Laboratory data

Q: What refractive index has been measured for CaSO4 (at 589 nm, anhydrite, greatest principal value)?
A: 1.6.

Q: What refractive index has been measured for Tl2Co(SO4)2(H2O)6 (at 589 nm, middle principal value)?
A: 1.6.

Q: What refractive index has been measured for Cu2(AsO4)(OH) (at 589 nm, olivenite, Cornish specimen, least principal value)?
A: 1.7.

Task: give the experimental result for TlI (Pm-3m, at 546 nm, CsCl type, approximate).
Answer: refractive index 2.9

Q: What refractive index has been measured for Bi12GeO20 (I23, at 510 nm)?
A: 2.5.

Task: give the experimental result for GaN (F-43m, at 1550 nm, zincblende).
Answer: refractive index 2.3

Q: What refractive index has been measured for HgTe (F-43m, zincblende, 300 K)?
A: 3.9.

Q: What refractive index has been measured for Zn0.72Fe0.28S (F-43m, at 589 nm, sphalerite)?
A: 2.5.